compound & method & density [g/cm³] \\
\hline
Cu(NH3)4(NO3)2 (298 K) & experiment & 1.91 \\
Na2SiO3(H2O)9 & experiment & 1.646 \\